compound & method & unit cell \\
\hline
Tl2O (R-3m, anti-CdI2 polytype, rhombohedral) & experiment & a = 3.516 Å, c = 37.84 Å \\
Ag0.9844Ge0.0156 (solid solution, 1.56 at-% Ge) & experiment & a = 4.086 Å \\